Laboratory data

| compound | unit cell, experimental |
|---|---|
| NH4Al2(AlSi3)O10(OH)2 (mica) | a = 5.18 Å, b = 8.96 Å, c = 10.49 Å |
| YNi (FeB type (B27)) | a = 7.12 Å, b = 4.1 Å, c = 5.51 Å |
| CuDy3.33Pb1.5Se7 (monoclinic) | a = 13.557 Å, b = 4.091 Å, c = 12.574 Å |
| CeRh3 (Pm-3m, Cu3Au type) | a = 4.02 Å |
| NH4ReO4 (I41/a, scheelite type) | a = 5.87 Å, c = 12.94 Å |
| Cu5FeS4 (bornite, metastable cubic form) | a = 10.94 Å |
| Tl2Ba2CaCu2O8 (I4/mmm, Tl2212, oxygen content 8+δ) | a = 3.856 Å, c = 29.26 Å |
| Sr2Gd8(SiO4)6O2 (P63/m, apatite) | a = 9.47 Å, c = 6.97 Å |
| UN2 (pseudo-face-centred cubic) | a = 5.31 Å |
| CuHf2 (I4/mmm, C11b) | a = 3.164 Å, c = 11.153 Å |
| NaIn (Fd-3m, NaTl type, measured at 300 K, corrected to 10 K for thermal expansion, 10 K) | a = 7.29 Å |
| Dy2O3 (cubic, precipitate in Ti alloy) | a = 10.654 Å |